composition & method & bond length [Å] \\
\hline
NaSb (for Na-Sb) & experiment & 3.31 \\
MgF2 (P42/mnm, rutile, equatorial bond, four per octahedron, for Mg-F) & experiment & 1.996 \\
PdSb2 (pyrite, for Pd-Sb) & experiment & 2.69 \\
Tb3Fe5O12 (Ia-3d, garnet, shorter of two R-O distances, for Tb-O, 673 K) & experiment & 2.371 \\
ZrO2 (monoclinic, bond Ia of ZrO7 polyhedron, for Zr-O) & experiment & 2.057 \\
CrCl3 (R-3, rhombohedral, longer of two distances, below 240 K transition, for Cr-Cl) & experiment & 2.365 \\
Cs2S6 (S(3)-S(4) bond in S6 chain, for S-S) & experiment & 2.03 \\
LaMnO3 (orthorhombic perovskite, longest of three Jahn-Teller distorted distances, for Mn-O) & experiment & 2.19 \\